[experimental] Pd5As2 (P6322, hexagonal polytype): unit cell = c = 13.7 Å
[experimental] AuAgTe4 (sylvanite): unit cell = a = 8.95 Å, b = 4.48 Å, c = 14.62 Å
[experimental] Na6K2(Al6Si6O24)(SO4)(H2O)2 (pitiglianoite, hexagonal supercell): unit cell = c = 5.27 Å
[experimental] AgCuS (stromeyerite): unit cell = a = 6.66 Å, b = 7.99 Å, c = 4.06 Å
[experimental] CdSe (hexagonal): unit cell = a = 4.3 Å
[experimental] Na2NpO4 (α): unit cell = a = 9.69 Å, b = 5.71 Å, c = 3.46 Å
[experimental] CoPSe (Pa-3, pyrite-type derivative, high-pressure modification, 298 K): unit cell = a = 5.63 Å
[experimental] CaAl2Si4O12(H2O)6 (chabazite): unit cell = a = 13.78 Å, c = 14.99 Å
[experimental] TmVO4 (I41/amd): unit cell = a = 7.07 Å, c = 6.26 Å
[experimental] HCl (I, face-centred cubic, 103 K): unit cell = a = 5.47 Å
[experimental] Ru2Ge3 (tetragonal Ru2Si3 type): unit cell = a = 5.71 Å
[experimental] FeZn10 (δ, approximate composition): unit cell = a = 12.83 Å, c = 57.7 Å
[experimental] K3Sc(PO4)2 (P-3m1, glaserite type): unit cell = a = 5.43 Å, c = 7.63 Å
[experimental] Er (P63/mmc, hcp, 293 K): unit cell = a = 3.54 Å, c = 5.6 Å
[experimental] (NH4)2SO3(H2O): unit cell = a = 6.34 Å, b = 8.07 Å, c = 12.34 Å
[experimental] GdFe10.4W0.8Mo0.8 (I4/mmm, ThMn12 type): unit cell = a = 8.56 Å, c = 4.78 Å
[experimental] Ga2Sn2S5 (orthorhombic): unit cell = a = 12.43 Å
[experimental] NaSr3Al3F16 (jarlite): unit cell = a = 15.99 Å, b = 10.82 Å, c = 7.24 Å
[experimental] HoMn2 (P63/mmc, MgZn2 type (C14)): unit cell = a = 5.32 Å, c = 8.67 Å
[experimental] Ba2La2NaFeTi2Si8O26(OH)(H2O) (orthojoaquinite-(La)): unit cell = a = 10.54 Å, b = 9.68 Å, c = 22.34 Å
[experimental] Cs2MnCl4(H2O)2 (triclinic cell, along a): unit cell = a = 5.74 Å
[experimental] TlTiF4: unit cell = a = 5.48 Å, b = 5.38 Å, c = 12.85 Å
[experimental] NiAs (nickeline): unit cell = a = 3.6 Å, c = 5.01 Å
[experimental] Pt2Mo: unit cell = a = 2.77 Å, b = 8.3 Å, c = 3.94 Å
[experimental] AlP (synthesised from stoichiometric elements): unit cell = a = 5.46 Å
[experimental] IrSn0.45Se1.55 (powder, cubic): unit cell = a = 6.07 Å
[experimental] Y0.1Eu0.9Ba2Cu3O7: unit cell = a = 3.85 Å, b = 3.87 Å, c = 11.77 Å
[experimental] Li2NH (cubic): unit cell = a = 5.05 Å
[experimental] Ar (Fm-3m, fcc, below -189.35 C): unit cell = a = 5.32 Å
[experimental] NaNdSiO4 (hexagonal): unit cell = a = 10.91 Å, c = 8.87 Å
[experimental] CoCrFeMnNi (Fm-3m, fcc): unit cell = a = 3.6 Å
[experimental] CsHgBr3 (perovskite (E2_1), indexed as cubic perovskite type): unit cell = a = 5.78 Å